Values from experiment

formula	elastic constant C44 (experimental) [GPa]
C (cubic, 298 K)	577.4